Experimental results

CoS2 (cattierite, 298 K) by measurement -> formation enthalpy -153 kJ/mol
In2O3 (298 K) by measurement -> formation enthalpy -907 kJ/mol
EuCl3 (hexagonal, 298 K) by measurement -> formation enthalpy -936 kJ/mol
SnBi4Te7 (298 K) by measurement -> formation enthalpy -256 kJ/mol
AgTlS (298 K) by measurement -> formation enthalpy -73 kJ/mol
Ca6Al2(SO4)3(OH)12(H2O)26 (298 K) by measurement -> formation enthalpy -17500 kJ/mol
Tb2O3 by measurement -> formation enthalpy -1830 kJ/mol
C (Fd-3m, diamond, 298 K) by measurement -> formation enthalpy 2.1 kJ/mol